Ru was studied experimentally, and its cohesive energy equals 650 kJ/mol.